| composition | density [g/cm³], experimental |
|---|---|
| KAlSi3O8 (triclinic (amazonstone)) | 2.57 |
| Pb4FeSb6S14 (P21/c, jamesonite, X-ray density from lattice constants) | 5.67 |
| Ba2Mn0.11In0.89UO6 (cubic perovskite type, from lattice constant) | 7.6 |
| TiO2 (P42/mnm, rutile, 298 K) | 4.216 |
| Sr2LaSbO6 (cubic) | 5.91 |
| Au (given as specific gravity, 293 K) | 19.3 |
| EuS (cubic) | 5.7 |
| CaCO3 (R-3c, calcite, specific gravity) | 2.711 |
| Al2Si2O5(OH)4 (dickite) | 2.6 |
| Ag4SnGe2S7 (monoclinic, calculated from X-ray cell, 153 K) | 4.991 |
| Al (0 K) | 2.733 |
| CuS (288 to 298 K) | 4.6 |
| Mg2SiO4 (forsterite, synthetic, cobalt-doped) | 3.26 |
| Na2Si2O5 (P21/c, natrosilite (β), measured specific gravity) | 2.48 |
| Cd (rolled, 273 K) | 8.69 |
| SiO2 (amorphous, vitreous silica, 298 K) | 2.205 |